Ag (sublimation energy to atomic vapour) by measurement -> cohesive energy 69.12 kcal/mol
AgI by measurement -> cohesive energy 101 kcal/mol
K2S (experimental atomization energy per formula unit) by measurement -> cohesive energy 199.9 kcal/mol
Al(OH)3 (enthalpy of atomisation at 298.15 K, 298.15 K) by measurement -> cohesive energy 716.42 kcal/mol
Ge (Fd-3m, diamond, heat of sublimation) by measurement -> cohesive energy 90 kcal/mol
Ba (heat of atomization at 25 C, 298 K) by measurement -> cohesive energy 41.74 kcal/mol
Ba (Im-3m, bcc, enthalpy of atomization at 298 K, 298 K) by measurement -> cohesive energy 41.7 kcal/mol
Sb (sublimation enthalpy at 298 K, 298 K) by measurement -> cohesive energy 62 kcal/mol